Table 2. Bandgap of some solids
Material	Eg (eV)
Cs2CdGe3Se8	2.49
copper(II) selenite (CuSeO3)	3.9